Values from experiment

| formula | refractive index, experimental |
|---|---|
| CaY2(CO3)4(H2O)4 (at 589 nm, greatest principal value) | 1.626 |
| Li2K10Si7O20 (at 589 nm, least principal value) | 1.55 |